ZnO (film, on 4H-SiC, type-II, with SiC) | measured | size of the conduction band offset 1.5 eV
Ta2O5 (film, 2.8 nm film, with Si, Ta2O5's edge is higher) | measured | size of the conduction band offset 0.45 eV
Al2O3 (film, Al2O3 by ALD, type I, error 0.6 eV, with Ga2O3, Al2O3's edge is higher) | measured | size of the conduction band offset 2.23 eV
CdTe ((111) face, alpha-Sn on CdTe(111), with Sn, CdTe's edge is higher) | measured | size of the conduction band offset 0.26 eV